Reported measurements

formula & method & Curie-Weiss temperature [K] \\
\hline
CrSe (P63/mmc, polycrystal, NiAs type) & experiment & -185 \\
CrBr3 (fit above about 100 K) & experiment & 47 \\
Er0.8Pr0.2 (polycrystal) & experiment & 37.8 \\
Er (hexagonal, along c) & experiment & 61.7 \\
CeAl2 & experiment & -41 \\
CeInPt4 (cubic, Curie-Weiss fit 100-300 K) & experiment & -225 \\
NdMn2Si2 & experiment & 290 \\
Pr1.2Ba1.8Cu3O7 (Pr moments, oxygenated, nominal oxygen content) & experiment & -11.7 \\